Pu (α, in the basal plane, 294 to 377 K) | experimental | linear thermal expansion coefficient 66 10⁻⁶/K
ThO2 (mean from room temperature to an upper limit between 1205 and 1580 C) | experimental | linear thermal expansion coefficient 9 10⁻⁶/K
YPO4 (I41/amd, zircon, along a, 293 to 793 K) | experimental | linear thermal expansion coefficient 5 10⁻⁶/K
Cr (500 K) | experimental | linear thermal expansion coefficient 9 10⁻⁶/K